Measured properties

- ZnO ((000-1) face, high defect density, remote oxygen plasma cleaned, ideality factor 1.58, with Ir): Schottky barrier for electrons (measured) 0.69 eV
- GaAs ((110) face, n-type, AC surface, with Pt, 300 K): Schottky barrier for electrons (measured) 0.86 eV
- GaAs ((110) face, n-type, native interface, with Sm): Schottky barrier for electrons (measured) 0.63 eV
- Si ((111) face, type-B interface, laterally homogeneous, with NiSi2): Schottky barrier for electrons (measured) 0.79 eV